Experimental results

compound, source, defect level above the valence band [meV]
"CuInS2 (acceptor, In-rich, for Cu vacancy)", experimental, 100
"SiC (shallow acceptor, Si site, approximate, for B)", experimental, 300
"GaN (acceptor, Ga site, low-doping limit, approximate, for Mg)", experimental, 208
"ZnSe (acceptor, for N)", experimental, 100
"In0.53Ga0.47As (acceptor, lowered by doping concentration of 5e17 cm-3, for Cd)", experimental, 6.1
GaP (for Si), experimental, 204
"SiC (film, 4H, acceptor, extrapolated to zero doping, for Al)", experimental, 220
"InN (film, acceptor, for Mg, 16 K)", experimental, 61
"Si (acceptor, substitutional, at liquid-helium temperature, for Al)", experimental, 68.4
"SiC (R3m, 15R, acceptor, second cubic site, for Ga)", experimental, 311
"CdS (acceptor, for Cu)", experimental, 1100
"GaAs (acceptor, As site, for Sn)", experimental, 167
"Si (acceptor, Si site, for Al)", experimental, 68.9
"SiC (F-43m, 3C, acceptor, approximate value, for Al)", experimental, 250
"In0.53Ga0.47As (acceptor, approximate value, for Be)", experimental, 27
"Si (donor, thermal emission activation energy, for Co)", experimental, 377
"In0.53Ga0.47As (shallow acceptor, for Mg)", experimental, 16
"GaN (acceptor, approximate activation energy, for Mg)", experimental, 160
"In0.35Ga0.65N (film, acceptor, approximate value, for Mg)", experimental, 43
"GaN (wurtzite, acceptor, optical ionization energy, for Mg, 2 K)", experimental, 209
"InP (acceptor, for Zn)", experimental, 43
"Si (acceptor, B-doped Si, Poole-Frenkel corrected, assuming temperature-independent capture cross section, for Cd-related centre Cd(B1))", experimental, 190
"GaAs (acceptor, As site, low concentration, for C)", experimental, 27
"SiC (R3m, 15R, acceptor, h-site, for Ga, 4 K)", experimental, 282
"GaN (film, acceptor, activation energy in heavily doped p-type epilayer, for Mg)", experimental, 150
"C (diamond, acceptor, 1s ground state, for B)", experimental, 360
"GaAs (acceptor ionization energy, for C)", experimental, 26
"GaN (film, acceptor, Ca-implanted, annealed at 1150 C, for Ca)", experimental, 169
"InAs (acceptor, implanted material, for Sn, 77 K)", experimental, 10
"GaSb (acceptor, for native acceptor)", experimental, 34.5
"GaAs (shallow acceptor, As site, for C)", experimental, 26
"GaAs (film, acceptor, for Mn)", experimental, 112.7